For Fe₂O₃, the energy gap is 2.2 eV.

$E_g$(BaTiO₃) = 3.22 eV.